Laboratory data

## Mo
Lab-measured results
Young's modulus: 333 GPa